- GaSb (F-43m, zincblende, 300 K): hole mobility (measured) 850 cm²/(V s)
- InAs (low-field): hole mobility (measured) 460 cm²/(V s)
- ZnTe (2e+14 carriers per cm³, p-type, open-tube vapour phase growth with HCl): hole mobility (measured) 102 cm²/(V s)
- GaP (F-43m, zincblende, intrinsic, 300 K): hole mobility (measured) 120 cm²/(V s)
- GaAs (film, 6.5e+16 carriers per cm³, p-type, Mn-doped, MBE layer, highest reported, Hall, 300 K): hole mobility (measured) 320 cm²/(V s)
- Xe (solid, drift, 161 K): hole mobility (measured) 0.018 cm²/(V s)
- CuInTe2 (I-42d, 1.1e+17 carriers per cm³, chalcopyrite, p-type, as-grown with slight In excess, Hall, 300 K): hole mobility (measured) 34.6 cm²/(V s)
- ZnO (film, 3.6e+14 carriers per cm³, p-type, N-doped, RF diode sputtered at 75% N2, nanocrystalline, Hall): hole mobility (measured) 22 cm²/(V s)
- CoAs3 (6.1e+17 carriers per cm³, skutterudite, 298 K): hole mobility (measured) 3378 cm²/(V s)
- GaAs (film, 4.6e+15 carriers per cm³, p-type, undoped epitaxial layer, 293 K): hole mobility (measured) 430 cm²/(V s)
- AlSb (listed as light-hole mobility, 298 K): hole mobility (measured) 550 cm²/(V s)
- InSb (pure material, phonon-limited, 300 K): hole mobility (measured) 1250 cm²/(V s)
- GaN (p-type, Mg-doped, highest reported): hole mobility (measured) 39 cm²/(V s)
- InSb (typical value, depends on purity, 298 K): hole mobility (measured) 1250 cm²/(V s)
- CuInSe2 (I-42d, chalcopyrite): hole mobility (measured) 50 cm²/(V s)
- SiC (6H): hole mobility (measured) 101 cm²/(V s)